Reported measurements

[experimental] CdSe: exciton binding energy = 0.0151 eV
[experimental] GaSb: exciton binding energy = 0.0028 eV
[experimental] CdTe (F-43m, zincblende, A exciton, low temperature): exciton binding energy = 0.01 eV
[experimental] Ar (solid, Frenkel exciton, gap minus lowest exciton energy): exciton binding energy = 2.1 eV
[experimental] Cu2O (blue-green exciton series, Rydberg from n=1 and 2 lines): exciton binding energy = 0.0456 eV
[experimental] MoS2 (2H, B exciton series, 77 K): exciton binding energy = 0.134 eV
[experimental] NaCl: exciton binding energy = 0.81 eV
[experimental] BN (P63/mmc, film, hexagonal, 298 K): exciton binding energy = 0.73 eV
[experimental] Si (Fd-3m, diamond, 1.8 K): exciton binding energy = 0.0143 eV
[experimental] Cu2O (Rydberg from n = 2 to 5 lines, 77 K): exciton binding energy = 0.0992 eV
[experimental] Ne (solid, n=1 bulk exciton, J=3/2, gap minus n=1 energy): exciton binding energy = 4.22 eV
[experimental] Si3N4 (Fd-3m, γ (spinel type)): exciton binding energy = 0.6 eV
[experimental] P (monolayer, phosphorene (black phosphorus), monolayer on SiO2/Si substrate, approximate): exciton binding energy = 0.3 eV
[experimental] NaI (from Wannier series, n=1 and 2 lines): exciton binding energy = 0.31 eV
[experimental] RbF: exciton binding energy = 0.8 eV
[experimental] KF (n=1 Frenkel exciton): exciton binding energy = 0.9 eV